RbCl (89 to 194 K) by measurement -> volume thermal expansion coefficient 92 10⁻⁶/K
Fe (273 to 573 K) by measurement -> volume thermal expansion coefficient 44 10⁻⁶/K
MgSiO3 (enstatite) by measurement -> volume thermal expansion coefficient 23 10⁻⁶/K
Mn (298 K) by measurement -> volume thermal expansion coefficient 69 10⁻⁶/K
AgCuSe (orthorhombic, 295 to 373 K) by measurement -> volume thermal expansion coefficient 89 10⁻⁶/K
Mo (Im-3m, bcc, solid at melting point, 2896 K) by measurement -> volume thermal expansion coefficient 34 10⁻⁶/K
Ag (273 K) by measurement -> volume thermal expansion coefficient 54 10⁻⁶/K
TlBr by measurement -> volume thermal expansion coefficient 170 10⁻⁶/K